Measurements on C (Fd-3m, diamond, natural type IIa) yield an electron mobility of 2400 cm²/(V s). Measurements on Si (impurity concentration 1e17 cm-3, 300 K) yield an electron mobility of 700 cm²/(V s). By experiment, one obtains for InSb (film, 3.6 um heteroepitaxial film, dislocated interface, 300 K) an electron mobility of 56000 cm²/(V s). By experiment, one obtains for InAs (film, 2.9e+15 carriers per cm³, n-type, undoped 17 um VPE heteroepitaxial layer, not corrected for surface accumulation, Hall, 300 K) an electron mobility of 22700 cm²/(V s). By experiment, one obtains for AlP (F-43m, zincblende, low doping, about 1e15 cm-3, 298 K) an electron mobility of 60 cm²/(V s). Measurements on Ga2O3 (Hall, 1073 to 1273 K) yield an electron mobility of 10 cm²/(V s). Measurements on InN (F-43m, zincblende, 300 K) yield an electron mobility of 220 cm²/(V s). By experiment, one obtains for Ga0.47In0.53As (film, 2.5e+15 carriers per cm³, undoped n-type epitaxial layer on InP, nearly lattice matched, Hall, 77 K) an electron mobility of 60000 cm²/(V s). Measurements on SnO2 (P42/mnm, rutile, highest reported, undoped) yield an electron mobility of 240 cm²/(V s). Measurements on Al0.087Ga0.913As (film, 1.2e+15 carriers per cm³, n-type, OMVPE epitaxial layer, Hall, 300 K) yield an electron mobility of 4800 cm²/(V s). Measurements on ZnO (film, 2.3e+20 carriers per cm³, Ga-doped, magnetron sputtered film) yield an electron mobility of 6.4 cm²/(V s). Measurements on Cd0.2Hg0.8Te (film, 1.5e+16 carriers per cm³, n-type, as-grown MBE at 100-120 C, limited by twin and low-angle grain boundaries, Hall, 77 K) yield an electron mobility of 500 cm²/(V s). By experiment, one obtains for InP (4.4e+15 carriers per cm³, undoped n-type, compounded in PBN crucible, Hall, 300 K) an electron mobility of 4400 cm²/(V s). By experiment, one obtains for In0.53Ga0.47As (film, routine MBE layer on InP, n = 5e15 cm-3 at 300 K, 77 K) an electron mobility of 45000 cm²/(V s). Measurements on C (Fd-3m, diamond, 293 K) yield an electron mobility of 1700 cm²/(V s). By experiment, one obtains for ZnSe (film, homoepitaxial LPE layer annealed in molten Zn, 1 ohm cm) an electron mobility of 100 cm²/(V s). Measurements on ZnSe (highest experimental value, Hall, 300 K) yield an electron mobility of 600 cm²/(V s). By experiment, one obtains for C (Fd-3m, diamond, approximate) an electron mobility of 2400 cm²/(V s). By experiment, one obtains for Ca24Al28O64 (C12A7 electride, free oxygen ions fully replaced by electrons, metallic conduction) an electron mobility of 4 cm²/(V s). Measurements on GaAs (approximate value, 300 K) yield an electron mobility of 8500 cm²/(V s). By experiment, one obtains for SiO2 (amorphous, film, approximate value, drift, 298 K) an electron mobility of 20 cm²/(V s). Measurements on GaAs (typical bulk value, 298 K) yield an electron mobility of 8500 cm²/(V s). Measurements on CrSi2 (P6222, C40, 298 K) yield an electron mobility of 0.27 cm²/(V s). Measurements on In2Te3 (high-temperature, zincblende, 298 K) yield an electron mobility of 50 cm²/(V s).